Laboratory data

As measured, In2O3 (film, direct, Zn-doped, 5 at.% Zn/In in solution, Tauc plot) is found to have an optical gap of 3.36 eV.